composition	superconducting temperature (measured) [K]
Mo0.62Os0.38 (P42/mnm, CrFe type (tP30))	5.65
BSr2Ca2Cu3O9 (tetragonal)	75